Measured properties

composition & method & density [g/cm³] \\
\hline
LiIO3 (298 K) & experiment & 4.487 \\
CdCe2S4 (I-43d, Th3P4 type, calculated from X-ray lattice parameter) & experiment & 5.27 \\
K2Co(SO4)2(H2O)6 & experiment & 2.218 \\
Bi2MoO6 (γ, koechlinite) & experiment & 8.25 \\